| formula | effective paramagnetic moment [μB], lab-measured |
|---|---|
| Sm2S3 (β, for Sm) | 1.5 |
| NiF2 (P42/mnm, rutile, approximate, for Ni) | 3.5 |
| ErSi (Cmcm, CrB type, for Er) | 9.4 |
| Gd3Rh2 (high-temperature phase, unannealed, for Gd) | 7.9 |